composition & method & Debye temperature [K] \\
\hline
Ti (from heat capacity at T near half the Debye temperature, calorimetric) & experiment & 355 \\
LiF (from T^3 law near 0 K, calorimetric) & experiment & 737 \\
B (298 K) & experiment & 1362 \\
GaSb (F-43m, sphalerite) & experiment & 265 \\
Ba8Zn7.62Ge38.38 (resistivity) & experiment & 250 \\
Nb0.5V0.5 (calorimetric) & experiment & 305 \\
C48Rb (calorimetric) & experiment & 372.5 \\
AgBr (for T near half the Debye temperature, calorimetric) & experiment & 140 \\
Ge (low-temperature limit, near 0 K, calorimetric) & experiment & 370 \\
Na (Im-3m, bcc, elastic) & experiment & 164 \\
Tl2GeTe3 (Tl2SnTe3 type) & experiment & 85 \\
Pt (moderate-temperature value) & experiment & 230 \\
Pd (high-temperature value, from about a third of theta to theta, resistivity) & experiment & 270 \\
Ti0.2Ta0.8S2 (powder, from T^3 term, counting one atom per formula unit, calorimetric) & experiment & 165 \\
LaCu5 (polycrystal, calorimetric) & experiment & 258.9 \\
Re (P63/mmc, hcp, diffraction) & experiment & 413 \\